Reported measurements

compound, source, effective paramagnetic moment [μB]
"YbBa2Cu3O7 (oxygen deficiency delta unspecified; Curie-Weiss fit, for Yb)", measured, 3.5
TmN (for Tm), measured, 7.6
"Gd (fit above 300 K, for Gd)", measured, 7.7
"DyH2 (apparent moment at ordinary temperatures, for Dy)", measured, 11
Y(Co0.83Al0.17)2 (for Co), measured, 2.1
Tb0.8Dy0.2Al2 (average over both rare earths), measured, 10
"K2Mn(SO4)2(H2O)6 (high-spin, for Mn)", measured, 5.9
"VO (from magnetic susceptibility, for V)", measured, 2.8
"Mn3In (I-43m, gamma-brass (D8_2) type, from high-temperature asymptote, for Mn)", measured, 3.7
"Ti2FeRh5B2 (P4/mbm, fit above 250 K, for Fe)", measured, 5.1
NiO (for Ni), measured, 4.6
"CoCl2 (rhombohedral, for Co)", measured, 5.2
NbBr3 (for Nb), measured, 1
"Ce (Fm-3m, γ (fcc), for Ce)", measured, 2.5
ZnMn2O4 (for Mn), measured, 4.7
"UPdSn (P63mc, powder, GaGeLi type, randomly oriented powder, modified Curie-Weiss fit, for U)", measured, 3.1
"MnTe2 (Pa-3, cubic, for Mn)", measured, 6.2
Gd2O3 (for Gd), measured, 7.9
"Co(NO3)2(H2O)6 (for Co, 298 K)", measured, 4.8
NpO2OH(H2O) (for Np), measured, 2.6
MnSi (for Mn), measured, 2.1
K2ReBr6 (for Re), measured, 3.5
CeZn9 (for Ce), measured, 2.6
GdPt2Si2 (for Gd), measured, 8.1
"Ni(NH3)6Br2 (from molar susceptibility, diamagnetic correction neglected, for Ni)", measured, 3.2
"CrCl2(H2O)4 (for Cr, 95 K)", measured, 5
"CrO2(H2O) (for Cr, 310 to 450 K)", measured, 2.9
"EuI2 (n_eff from susceptibility at 300 K, for Eu, 300 K)", measured, 7.8
Tb0.2Gd0.8Al2 (average over both rare earths), measured, 8.4
CoCl2 (for Co), measured, 5.2
"PrSn3 (Pm-3m, Cu3Au type, for Pr)", measured, 3.4
"Pr (dhcp, for Pr)", measured, 3.6